Values from experiment

formula	band gap (lab-measured) [eV]
CuAlSe2	2.7